Values from experiment

- MgF2 (approximate one-photon absorption edge): optical gap (measured) 11.8 eV
- SrTiO3 (Pm-3m, cubic perovskite, reflectivity peak (shoulder), reflectivity, 296 K): optical gap (measured) 3.2 eV